Forbidden gap
- HgMg2: 0 eV
- Hg3In2Te6: 0.72 eV
- Hg5Tl7: 0 eV
- K2Hg6S7: 1.51 eV